Values from experiment

Experiments find that Mn0.055Ag0.945 (474 K) has a linear thermal expansion coefficient of 19.69 10⁻⁶/K.
Experiments find that Po (179 to 300 K) has a linear thermal expansion coefficient of 23 10⁻⁶/K.
Experiments find that W2B5 (hexagonal) has a linear thermal expansion coefficient of 5 10⁻⁶/K.
Experiments find that VOBr (along b, 78 to 300 K) has a linear thermal expansion coefficient of 18.6 10⁻⁶/K.
Experiments find that Be (in the basal plane, 900 K) has a linear thermal expansion coefficient of 21.5 10⁻⁶/K.
Experiment gives Al2O3 (ceramic, 99.5% alumina, sintered, not fully dense, 73 to 298 K) a linear thermal expansion coefficient of 3.4 10⁻⁶/K.
Experiment gives Al2O3 (sapphire, 293 to 573 K) a linear thermal expansion coefficient of 6.2 10⁻⁶/K.
Experiment gives Al2O3 (ceramic, 99% alumina, 298 to 673 K) a linear thermal expansion coefficient of 7 10⁻⁶/K.
Experiment gives Si3N4 (amorphous, film, high-temperature CVD at 900 C) a linear thermal expansion coefficient of 4 10⁻⁶/K.
Experiments find that HfO2 (293 to 1973 K) has a linear thermal expansion coefficient of 6.45 10⁻⁶/K.
Experiment gives Zr2PbC (polycrystal, 211 MAX phase) a linear thermal expansion coefficient of 8.2 10⁻⁶/K.
Experiment gives Co (473 K) a linear thermal expansion coefficient of 14.2 10⁻⁶/K.
Experiments find that Na2Si2O5 (amorphous) has a linear thermal expansion coefficient of 15.828 10⁻⁶/K.
Experiment gives Si3N4 (ceramic, sintered, 293 to 1273 K) a linear thermal expansion coefficient of 3.5 10⁻⁶/K.
Experiment gives Cr0.264Fe0.736 (well-annealed, provisional values, 500 K) a linear thermal expansion coefficient of 11 10⁻⁶/K.
Experiments find that GaSb (100 K) has a linear thermal expansion coefficient of 3 10⁻⁶/K.